Measured properties

SiC (6H, 300 K) was studied experimentally, and its thermal conductivity equals 4.9 W/(cm K).

As measured, SiC (P63mc, 6H, Al-doped, 5e19 cm-3 aluminium, in the basal plane, 300 K) is found to have a thermal conductivity of 2.31 W/(cm K).

Ga0.55In0.45As (polycrystal, 700 K) was studied experimentally, and its thermal conductivity equals 0.032 W/(cm K).

C (Fd-3m, diamond, type IIb, 100 K) was studied experimentally, and its thermal conductivity equals 54.5 W/(cm K).

P (Cmce, polycrystal, black (orthorhombic), recommended value, heat flow approximately in the a-b plane of the crystallites, 150 K) was studied experimentally, and its thermal conductivity equals 0.227 W/(cm K).

Ag was studied experimentally, and its thermal conductivity equals 3.8 W/(cm K).

Zr (293 K) was studied experimentally, and its thermal conductivity equals 0.239 W/(cm K).

KBr (Fm-3m, rocksalt, 298 K) was studied experimentally, and its thermal conductivity equals 0.034 W/(cm K).

As measured, ThO2 (polycrystal, recommended, 99.5% pure, 98% dense, 1800 K) is found to have a thermal conductivity of 0.0254 W/(cm K).

Al2O3 (ceramic, 99% Al2O3 ceramic, 298 K) was studied experimentally, and its thermal conductivity equals 0.314 W/(cm K).

As measured, Ag (purity at least 99.9%, 5 K) is found to have a thermal conductivity of 172 W/(cm K).

As measured, Ni (293 K) is found to have a thermal conductivity of 0.92 W/(cm K).